Task: give the experimental result for U (Im-3m, γ (bcc), high-temperature linear part of Arrhenius plot, for Mn).
Answer: activation energy of diffusion 13.88 kcal/mol

Q: What activation energy of diffusion has been measured for Ti (polycrystal, β, higher-energy term of two, for Cr, 1223 to 1873 K)?
A: 61 kcal/mol.

Q: What activation energy of diffusion has been measured for Nb0.1Ti0.9 (polycrystal, for Nb, 1123 to 1573 K)?
A: 36.1 kcal/mol.

Q: What activation energy of diffusion has been measured for Ag (for Co, 1018 to 1216 K)?
A: 59.9 kcal/mol.

Task: give the experimental result for Mg (chemical diffusion, dilute Be, for Be, 773 to 873 K).
Answer: activation energy of diffusion 37.49 kcal/mol

Q: What activation energy of diffusion has been measured for Al (Fm-3m, fcc, 0.84 at.% Zn, for Zn, 688 to 828 K)?
A: 27.8 kcal/mol.

Task: give the experimental result for Tl (β, for Tl, 503 to 548 K).
Answer: activation energy of diffusion 20 kcal/mol

Q: What activation energy of diffusion has been measured for Al0.885Zn0.115 (polycrystal, for Al, 603 to 733 K)?
A: 28 kcal/mol.

Q: What activation energy of diffusion has been measured for Mg2SiO4 (forsterite, Co-Mg interdiffusion, high-temperature regime, for Co, along c, 1573 to 1673 K)?
A: 126 kcal/mol.

Q: What activation energy of diffusion has been measured for Fe (Im-3m, polycrystal, α, for Ag, 1021 to 1161 K)?
A: 69 kcal/mol.

Task: give the experimental result for Ni0.897Mo0.103 (for Ni).
Answer: activation energy of diffusion 79.6 kcal/mol

Q: What activation energy of diffusion has been measured for Mg2SiO4 (for O, 1573 to 1873 K)?
A: 70 kcal/mol.